Measured properties

ZrN (cubic) | measured | microindentation hardness 1570 kgf/mm²
ThC2 | measured | microindentation hardness 600 kgf/mm²
ZrO2 (ceramic, indenter) | measured | microindentation hardness 1600 kgf/mm²
NiB | measured | microindentation hardness 1550 kgf/mm²
BN (cubic) | measured | microindentation hardness 4700 kgf/mm²
CaF2 (fluorite) | measured | microindentation hardness 190 kgf/mm²
TaN (cubic) | measured | microindentation hardness 3200 kgf/mm²
YB6 | measured | microindentation hardness 2580 kgf/mm²